According to lab measurements, GaAs (F-43m, zincblende, 300 K) has a piezoelectric coefficient d14 of 2.6 pC/N.
According to lab measurements, SiO2 (quartz, right-handed quartz, 298 K) has a piezoelectric coefficient d14 of -0.67 pC/N.
According to lab measurements, SiO2 (quartz, 298 K) has a piezoelectric coefficient d14 of -0.67 pC/N.
According to lab measurements, ZnS (F-43m, sphalerite) has a piezoelectric coefficient d14 of -3.2 pC/N.
In the laboratory, SiO2 (quartz) shows a piezoelectric coefficient d14 of -0.73 pC/N.